Reported measurements

## Na
Measured results
cohesive energy: 108.3 kJ/mol

## Kr (solid, sublimation enthalpy at 0 K, 0 K)
Measured results
cohesive energy: 11.192 kJ/mol

## Sr (Fm-3m, fcc)
Measured results
cohesive energy: 163.7 kJ/mol

## Te (standard sublimation enthalpy, 298 K)
Measured results
cohesive energy: 196.6 kJ/mol

## Te (atomisation enthalpy at 298 K, from standard state, 298 K)
Measured results
cohesive energy: 196.7 kJ/mol

## Ca (standard sublimation enthalpy)
Measured results
cohesive energy: 176 kJ/mol

## Sn (atomisation enthalpy at 298 K from standard-state element, 298 K)
Measured results
cohesive energy: 301.2 kJ/mol

## ThN
Measured results
cohesive energy: 1426 kJ/mol

## Ti (standard enthalpy of atomisation at 298 K, 298 K)
Measured results
cohesive energy: 469.9 kJ/mol

## Si (enthalpy of atomisation)
Measured results
cohesive energy: 450 kJ/mol

## Li (Im-3m, bcc, enthalpy of sublimation, 293.15 K)
Measured results
cohesive energy: 161.6 kJ/mol

## Sc (atomization enthalpy of standard state, 298 K)
Measured results
cohesive energy: 377.8 kJ/mol

## Ho (hexagonal, heat of sublimation, 298 K)
Measured results
cohesive energy: 296.4 kJ/mol

## Yb (atomisation enthalpy at 298 K from standard-state element, 298 K)
Measured results
cohesive energy: 155.6 kJ/mol

## LiI
Measured results
cohesive energy: 529 kJ/mol

## Sn (heat of atomization)
Measured results
cohesive energy: 302 kJ/mol